- La (dhcp, heat of sublimation at 25 C, 298 K): cohesive energy (lab-measured) 103 kcal/mol
- Eu (heat of vaporization at 0 K): cohesive energy (lab-measured) 42 kcal/mol